composition & method & diffusion prefactor D0 [cm²/s] \\
\hline
Mn0.18Pt0.82 (Pm-3m, L1_2 (Cu3Au type), Pt-rich, structural vacancies, for Mn, 1023 to 1283 K) & experiment & 2.1e-10 \\
Si (vacancy mechanism, for P) & experiment & 3.85 \\
(ZrO2)0.97(Y2O3)0.03 (tetragonal, lattice diffusion, near 1400 C, for Zr, 1673 K) & experiment & 5 \\
Pd (mean of literature data, for H) & experiment & 0.0029 \\
Bi2Te3 (for Ag, along c) & experiment & 0.23 \\
Ti (β, low-temperature term of two-exponential fit, for Mo, 1170 to 1900 K) & experiment & 0.0007 \\
Re (for N, 1473 to 2273 K) & experiment & 0.14 \\
Si (low dopant concentration, for Sb, 1473 to 1673 K) & experiment & 13 \\
Si (amorphous, deuterium, for D) & experiment & 0.001 \\
NaCl (for I, 773 to 923 K) & experiment & 20 \\
Nb0.196Ti0.804 (polycrystal, for Nb, 1223 to 1784 K) & experiment & 0.0118 \\
GaAs (dependent on As pressure, for Mn) & experiment & 0.65 \\
CoO (oxygen pressure 0.21 atm, for O, 1423 to 1773 K) & experiment & 90 \\
Si (intrinsic, substitutional dopant, for As) & experiment & 24 \\
Ni (0.08 at.% Al, for Al, 1073 to 1193 K) & experiment & 1.1 \\
Ge (intrinsic, tracer self-diffusion, for Ge, 822 to 1164 K) & experiment & 24.8 \\
GaAs (for Ag) & experiment & 0.0004 \\
Pd0.5Ag0.5 (foil not annealed, for H) & experiment & 0.0011 \\
Si (combined data cover 1100-1400 C, for Si) & experiment & 1200 \\
Pu (ε, chemical diffusion, 0.48-2.6 at% Ga, for Ga) & experiment & 0.00053 \\
Ta (Im-3m, bcc, dilute H, above 270 K, for H) & experiment & 0.00044 \\
Ag (for Au, 923 to 1223 K) & experiment & 0.26 \\
Mg (for Ag, along c, 752 to 913 K) & experiment & 3.6 \\
W (for W) & experiment & 0.04 \\